Values from experiment

Ge (Fd-3m, diamond, B parallel to [111], heavy holes, 4 K) | measured | hole mass 0.376 m_e
Sb2Te2.99Se0.01 (8.5e+19 carriers per cm³, density-of-states, first valence band extremum (md1), p-type, 100 K) | measured | hole mass 0.6 m_e